AlN (P63mc, wurtzite, unstrained) | measured | unit cell a = 3.112 Å, c = 4.981 Å
Mg3Si2O5(OH)4 (orthochrysotile 2Orcl) | measured | unit cell a = 5.34 Å
LuNi2B2C (I4/mmm, 298 K) | measured | unit cell a = 3.462 Å
BaSnF4 (powder) | measured | unit cell c = 11.289 Å
Ce3Co11B4 (P6/mmm, Ce3Co11B4 type, 298 K) | measured | unit cell a = 5.045 Å
Zn (P63/mmc, hcp) | measured | unit cell a = 2.665 Å, c = 4.946 Å
MgSO4(H2O)7 (epsomite) | measured | unit cell a = 11.86 Å, b = 11.99 Å, c = 6.86 Å
CdLa2S4 (I-43d, Th3P4 type) | measured | unit cell a = 8.72 Å
Ag2HgGeS4 (orthorhombic) | measured | unit cell c = 6.593 Å
Al23CuFe4 (Al6Mn type, α(FeCu)) | measured | unit cell a = 6.434 Å, b = 7.46 Å, c = 8.777 Å
Sm4InSbS9 (tetragonal) | measured | unit cell a = 10.004 Å, c = 27.681 Å
Zr (P63/mmc, α, hcp) | measured | unit cell a = 3.222 Å, c = 5.147 Å
CaNiBN (tetragonal) | measured | unit cell c = 7.639 Å
Pb(HSeO3)2 (orthorhombic) | measured | unit cell a = 16.381 Å, b = 6.111 Å, c = 5.896 Å
PtSb2 (pyrite type) | measured | unit cell a = 6.44 Å
Ho0.01Gd0.40Lu0.59 (powder, hexagonal, 298 K) | measured | unit cell a = 3.56 Å, c = 5.64 Å